Laboratory data

Task: give the experimental result for Au (100 K).
Answer: linear thermal expansion coefficient 11.8 10⁻⁶/K